Laboratory data

compound, source, unit cell
"AsCr0.5V0.5 (MnP type, 80 K)", measured, "a = 5.707 Å, b = 3.368 Å, c = 6.237 Å"
Mg3BPO7 (α (orthorhombic)), measured, a = 8.495 Å